- Li2B4O7 (tetragonal (4mm)): elastic constant C44 (experimental) 58.5 GPa
- In (bct, 371 K): elastic constant C44 (experimental) 6.17 GPa
- GaSb (298 K): elastic constant C44 (experimental) 43.16 GPa
- Mg (hexagonal): elastic constant C44 (experimental) 16 GPa
- BaSO4 (barite, 298 K): elastic constant C44 (experimental) 11.9 GPa
- CaCO3 (R-3c, calcite): elastic constant C44 (experimental) 33.5 GPa
- Th (140 K): elastic constant C44 (experimental) 50.5 GPa
- Mg2Ge (adiabatic, 298 K): elastic constant C44 (experimental) 47 GPa
- C (Fd-3m, diamond, natural isotopic composition (13C fraction 0.01105)): elastic constant C44 (experimental) 576.6 GPa
- Ag0.9378Pd0.0622: elastic constant C44 (experimental) 48.09 GPa
- (NH4)2BeF4 (220 K): elastic constant C44 (experimental) 9.32 GPa
- Al68.7Pd21.7Mn9.6 (icosahedral quasicrystal): elastic constant C44 (experimental) 65 GPa
- Fe (adiabatic, 298 K): elastic constant C44 (experimental) 118 GPa
- BN (P63/mmc, hexagonal, pyrolytic): elastic constant C44 (experimental) 2.52 GPa
- NaNH4SeO4(H2O)2 (293 K): elastic constant C44 (experimental) 5.36 GPa
- Cu (cubic): elastic constant C44 (experimental) 75.6 GPa
- HgTe (300 K): elastic constant C44 (experimental) 21.2 GPa
- NaMgF3 (orthorhombic perovskite, 298 K): elastic constant C44 (experimental) 46.7 GPa
- Fe (Im-3m, bcc, 298 K): elastic constant C44 (experimental) 116.4 GPa
- Mg (hcp): elastic constant C44 (experimental) 16.4 GPa
- MgO (periclase, 298 K): elastic constant C44 (experimental) 148 GPa
- HgTe: elastic constant C44 (experimental) 21.1 GPa
- MgO (cubic, 298 K): elastic constant C44 (experimental) 155 GPa
- Zr0.85Y0.15O1.925 (Fm-3m, fluorite, 298 K): elastic constant C44 (experimental) 56 GPa